Reported measurements

compound	unit cell (lab-measured)
CrCl3(H2O)6 (trans-[CrCl2(H2O)4]Cl·2H2O isomer)	a = 12.053 Å
PrBa2Cu3O7 (nominal O7)	c = 11.66 Å
NH4I (Fm-3m, NaCl type, 299 K)	a = 7.261 Å
IrSi3 (hexagonal)	a = 4.35 Å, c = 6.63 Å
FePSe3 (R-3)	a = 6.26 Å, c = 19.8 Å
NbC (δ)	a = 4.47 Å
AgCl (Fm-3m, NaCl type)	a = 5.56 Å
NH4I (Fm-3m, NaCl type, 298 K)	a = 7.24 Å